Laboratory data

| compound | saturation moment per atom [μB], lab-measured |
|---|---|
| NiFe1.5In0.5O4 (slowly cooled from 1400 C) | 0.471 |
| Y2Co17 (hexagonal, low temperature) | 1.41 |
| Fe0.919Os0.081 | 1.97 |
| Y2Co14B (4.2 K) | 1.16 |
| GdFe10Cr2 (I4/mmm, ThMn12 type, 77 K) | 0.862 |
| Er (observed saturation moment) | 9 |
| ErFe4B (P6/mmm, CeCo4B type, 4.2 K) | 0.347 |
| BiMnO3 (perovskite) | 0.72 |
| HoAl2 (Fd-3m, C15) | 3.05 |
| Mn1.89Ti1.11O4 (Fd-3m, spinel) | 0.0886 |
| La0.67Sr0.33MnO3 (film, 10 nm film on SrTiO3, low temperature, per Mn, for Mn) | 4 |
| TbFe10Si2 (I4/mmm, ThMn12 type, 293 K) | 0.823 |
| Fe3O4 (spinel) | 0.6 |
| Fe0.2Co0.8 | 1.94 |
| Ba2Ni2Fe12O22 (Y-type, 0 K) | 0.166 |
| Fe5Ge3 (P63/mmc, B8_2, 0 K) | 1 |
| Fe (amorphous, 4.2 K) | 1.2 |
| SmZn (Pm-3m, CsCl type) | 0.035 |
| Y2Co14B (4.2 K) | 1.13 |
| Mn2CoAl (F-43m, inverse Heusler, arc-melted) | 0.487 |
| ZrZn2 (sample B, 0 K) | 0.0433 |
| Pd3Fe (Fm-3m, polycrystal, fcc, atomically disordered, extrapolated to 0 K, 0 K) | 1.07 |
| Fe (Im-3m, bcc, 5 K) | 2.18 |
| MnAs (saturation moment at 0 K, 0 K) | 1.7 |
| Co3Nb (Fd-3m, C15) | 0.128 |
| Fe0.9Rh0.1 | 2.32 |
| ThFe3H1.7 (approximate hydrogen content) | 0.768 |
| NpFe2 (Fd-3m, cubic Laves phase (MgCu2 type)) | 0.867 |
| Fe1.6Ga1.4O4 (spinel, quenched) | 0.536 |
| Mn2TiO4 (spinel) | 0.0643 |
| Ni0.964Ta0.036 (extrapolated to 0 K) | 0.41 |
| Y3Fe5O12 (garnet, at 77 K, 77 K) | 0.235 |